FeTe (P63/mmc, NiAs type, 298 K) by measurement -> unit cell a = 3.8 Å, c = 5.651 Å
PbU4O13(H2O)5 (fourmarierite, natural mineral, water content uncertain) by measurement -> unit cell a = 13.96 Å, b = 16.45 Å, c = 14.28 Å
Bi4Ti3O12 (orthorhombic, 298 K) by measurement -> unit cell a = 5.411 Å, b = 5.448 Å, c = 32.83 Å
MgMn2O4 (tetragonally distorted spinel, face-centred pseudo-cubic cell, 298 K) by measurement -> unit cell a = 8.07 Å
LiCdBO3 (α, triclinic) by measurement -> unit cell a = 6.118 Å, b = 8.486 Å, c = 5.257 Å
Bi2Sr2CaCu2O8 (tetragonal, 2212) by measurement -> unit cell c = 30.6 Å
Sr(Ca0.33Ta0.67)O3 (hexagonal ordered Ba(Sr0.33Ta0.67)O3 type perovskite) by measurement -> unit cell a = 5.764 Å, c = 7.096 Å
Co5B2P (tetragonal) by measurement -> unit cell a = 5.42 Å, c = 10.2 Å
Pd45Sn16Te39 (monoclinic) by measurement -> unit cell a = 8.661 Å, b = 9.72 Å, c = 7.687 Å
Mg92Cu3.5Y4.5 (P63/mcm, 14H-LPSO) by measurement -> unit cell a = 11.1 Å, c = 36.58 Å
RbAg4I5 (β-Mn type) by measurement -> unit cell a = 11.2 Å
AlP (F-43m, zincblende, 298 K) by measurement -> unit cell a = 5.45 Å